Reported measurements

Experiments find that Ir (290 K) has a density of 22420 kg/m³.